Experimental results

[experimental] MnBi (hexagonal, K1, 298 K): magnetic anisotropy constant = 0.89 MJ/m³
[experimental] Gd (uniaxial Ku1, 4.2 K): magnetic anisotropy constant = -0.12 MJ/m³
[experimental] Co0.8Fe2.2O4 (K1, 293 K): magnetic anisotropy constant = 0.29 MJ/m³
[experimental] FeS (NiAs type): magnetic anisotropy constant = 0.01 MJ/m³
[experimental] Fe0.260Co0.246Ni0.494 (K1; composition converted from mass %, 293 K): magnetic anisotropy constant = 0.0004 MJ/m³
[experimental] YLu2Fe5O12 (garnet, cubic K1, possibly affected by rare-earth impurities, 4.2 K): magnetic anisotropy constant = -0.0029 MJ/m³
[experimental] Sm0.4Lu0.5Y1.2Ca0.9Ge0.9Fe4.1O12 (garnet, uniaxial perpendicular anisotropy Ku, 293 K): magnetic anisotropy constant = 0.0023 MJ/m³
[experimental] NiFe2O4 (spinel, K1, cubic, 293 K): magnetic anisotropy constant = -0.0067 MJ/m³
[experimental] CrBr3 (hexagonal, K1, 1.5 K): magnetic anisotropy constant = 0.094 MJ/m³
[experimental] BaNi0.5ZnFe16.5O27 (W-type hexaferrite, 300 K): magnetic anisotropy constant = 0.16 MJ/m³
[experimental] Co0.0225Mg0.75Mn0.53Fe1.71O3.9825 (Fd-3m, spinel, K1, 198 K): magnetic anisotropy constant = -0.0011 MJ/m³
[experimental] Fe0.1Co0.1Ni0.8 (K1, 293 K): magnetic anisotropy constant = -0.0002 MJ/m³
[experimental] Co0.03Ni0.97 (293 K): magnetic anisotropy constant = -0.001 MJ/m³
[experimental] Ni (298 K): magnetic anisotropy constant = -0.0057 MJ/m³
[experimental] Co17Lu2 (298 K): magnetic anisotropy constant = -0.2 MJ/m³
[experimental] MnBi (hexagonal, K1, easy axis along c, along c, 293 K): magnetic anisotropy constant = 0.89 MJ/m³
[experimental] Co (hexagonal, K1, 298 K): magnetic anisotropy constant = 0.41 MJ/m³
[experimental] Gd21Co79 (amorphous, film, uniaxial constant Ku): magnetic anisotropy constant = 0.01 MJ/m³
[experimental] Ni48.8Mn29.7Ga21.5 (14M martensite, magnitude only, 300 K): magnetic anisotropy constant = 0.16 MJ/m³
[experimental] Fe (cubic, 298 K): magnetic anisotropy constant = 0.048 MJ/m³
[experimental] Ni0.386Fe0.614 (cooled at 1.2 C/h, more nearly ordered, 298 K): magnetic anisotropy constant = 0.0005 MJ/m³
[experimental] Pr2Fe14B (P42/mnm, 300 K): magnetic anisotropy constant = 5.4 MJ/m³
[experimental] Ti0.04Fe2.96O4 (K1, 300 K): magnetic anisotropy constant = -0.02 MJ/m³
[experimental] Fe (cubic, K1, approximate value): magnetic anisotropy constant = 0.05 MJ/m³